Reported measurements

Task: give the experimental result for Sr7.3Ca2.7(PO4)6F2 (P63, apatite).
Answer: unit cell a = 9.56 Å, c = 7.12 Å

Q: What unit cell has been measured for K2Mo6Se6 (P63/m)?
A: a = 9.02 Å.

Task: give the experimental result for Gd (hexagonal).
Answer: unit cell a = 3.64 Å, c = 5.78 Å

Q: What unit cell has been measured for NiFeGe (MnGeNi type, hexagonal)?
A: a = 4.02 Å, c = 5.08 Å.

Task: give the experimental result for Fe (Im-3m, δ, bcc, A2, high-temperature phase, stable above 1665 K).
Answer: unit cell a = 2.93 Å

Q: What unit cell has been measured for K2Hg3Ge2S8 (orthorhombic)?
A: b = 9.62 Å.

Task: give the experimental result for BaSn(PO4)2 (298 K).
Answer: unit cell a = 8.21 Å, b = 5.25 Å, c = 7.89 Å

Q: What unit cell has been measured for HgO2 (α)?
A: a = 4.47 Å, b = 5.46 Å, c = 3.52 Å.

Task: give the experimental result for Ba(Er0.5Re0.5)O3 ((NH4)3FeF6 type ordered perovskite).
Answer: unit cell a = 8.35 Å

Task: give the experimental result for CsB3O5.
Answer: unit cell a = 6.18 Å, b = 8.48 Å, c = 9.17 Å

Task: give the experimental result for K3P3O9 (P21/n setting).
Answer: unit cell a = 11.07 Å, b = 11.96 Å, c = 7.35 Å

Task: give the experimental result for La2O3 (powder, cubic).
Answer: unit cell a = 11.41 Å

Q: What unit cell has been measured for Ti3Cu4 (I4/mmm, Ti3Cu4 type)?
A: a = 3.12 Å.

Q: What unit cell has been measured for NiAl2O4 (Fd-3m, spinel)?
A: a = 8.05 Å.

Task: give the experimental result for Fe2SiO4 (fayalite).
Answer: unit cell a = 4.82 Å, b = 10.48 Å, c = 6.11 Å

Q: What unit cell has been measured for Fe3Th (hexagonal)?
A: c = 25.18 Å.